Rh (fcc, 298 K) | lab-measured | Young's modulus 394 GPa
Al2O3 (whisker, tensile along whisker axis) | lab-measured | Young's modulus 427 GPa
SiC (ceramic, hot-pressed, SiC > 99%) | lab-measured | Young's modulus 420 GPa
AlN (sample density 3.03 g/cm3, 298 K) | lab-measured | Young's modulus 344 GPa